| Crystal | Band gap (eV) |
|---|---|
| PbS | 0.41 |
| Pb9Sb8S21 | 1.5 |